Reported measurements

composition	static permittivity (lab-measured)
Hg0.91Mn0.09Te (295 K)	13.7
PbLi0.25Yb0.25W0.5O3 (ceramic, small-signal, approximate, 298 K)	400
HfO2 (film, solution-processed, polycrystalline, low density, annealed at 400 C)	11.7
Al2O3 (film, solution-processed film)	9
Fe3(PO4)2(H2O)8 (vivianite, radio frequency)	6.07
Al2O3 (R-3c, sapphire, at 1 MHz, along c, 298 K)	11.5
CsH2PO4 (at 9.5 GHz, 285 K)	6.15
TiO2 (P42/mnm, rutile, at 10 GHz, grade R)	83.6
GaN (wurtzite, along c)	10.4
AsF3 (solid, below -6 C)	5.7
K0.46Na0.46Li0.05Ag0.03Nb0.95Ta0.05O3 (ceramic, perovskite, at 1 kHz, 298 K)	1030
BaLa4Ti4O15 (P-3c1, ceramic, microwave frequency)	46
MgO (Fm-3m, ceramic, rock-salt, at 1 MHz, 293 K)	9.1
ZrO2 (film, mixed monoclinic and orthorhombic, as-deposited on Si, unannealed, interfacial layer present)	11.6
HgI2 (α, tetragonal, in the basal plane)	25.9
HfO2 (298 K)	25
(NH4)2SO4 (at 100 kHz, in the basal plane, 293 K)	10
CdTe	9.7
CdS (P63mc, wurtzite, from infrared reflectivity analysis, in the basal plane)	8.4
PbNb2O6 (ceramic, piezoelectric transducer ceramic)	225
Ba0.8Sr0.2La4Ti4O15 (ceramic, microwave)	46.8
GaAs (cubic -43m, constant stress)	12.5
Bi0.74Pb0.26Fe0.7Zn0.02Ti0.28O3 (ceramic, perovskite, fine-grained, poled, along poling direction)	183
YAlO3 (at microwave frequency)	15.7